Reported measurements

Li2SrEu4O8 (β-Li2Eu5O8 type) | measured | unit cell a = 13.16 Å, b = 17.13 Å, c = 3.54 Å